By experiment, one obtains for Ca2Cu5Sb(AsO4)4(OH)6Cl(H2O)6 (richelsdorfite) a monoclinic angle β of 101 °.

By experiment, one obtains for AuPb5SbTe2S12 (museumite) a monoclinic angle β of 93 °.

Measurements on Na0.88Mo6O17 (powder) yield a monoclinic angle β of 90 °.

By experiment, one obtains for Fe7S8 (monoclinic pyrrhotite) a monoclinic angle β of 117 °.

By experiment, one obtains for CaMnMg2Fe2(PO4)4(OH)2(H2O)8 (jahnsite-(CaMnMg)) a monoclinic angle β of 110 °.

By experiment, one obtains for LiCoBO3 (monoclinic) a monoclinic angle β of 91 °.

By experiment, one obtains for Bi6Zn2Ta4O21 (β, low-temperature phase (L-BZT)) a monoclinic angle β of 100 °.

Measurements on Li2SO4(H2O) (298 K) yield a monoclinic angle β of 107 °.